Values from experiment

- MgV2O6 (298 K): standard entropy (measured) 160.7 J/(mol K)
- Cr3B4 (orthorhombic, 298 K): standard entropy (measured) 91.8 J/(mol K)